| composition | heat of fusion [kJ/mol], measured |
|---|---|
| TlNO3 | 9.5 |
| Ar (cubic closest-packed) | 1.2 |
| Zn (P63/mmc, hcp) | 7.4 |
| Na2SiO3 | 52 |
| LiF | 26 |
| Zr (bcc) | 19 |
| Si | 46 |
| TiO2 (tetragonal (γ)) | 67 |
| Kr (solid, at triple point) | 1.6 |
| Pd | 17 |
| Co | 15 |
| AuSn | 26 |
| MgSiO3 (enstatite, metastable congruent melting) | 73 |
| Pt | 22 |
| SnS | 32 |
| Ni2Si | 50 |
| CaB4O7 | 113 |
| Pb | 4.9 |
| Na2CO3 | 30 |
| TaCl5 | 34 |
| NF3 (solid) | 0.4 |
| Cu (fcc) | 13 |
| RuO4 (difference of sublimation and vaporisation enthalpies, uncertainty 800 cal/mol, 298 K) | 11 |
| TiO2 | 68 |
| MoOCl4 | 14 |
| Au (fcc) | 13 |
| BeI2 | 18 |
| H2Se | 2.5 |
| As2O3 (octahedral) | 25 |
| PbSO4 | 40 |
| KBO2 (derived from phase diagram data, not calorimetric) | 31 |
| FeTiO3 (trigonal) | 91 |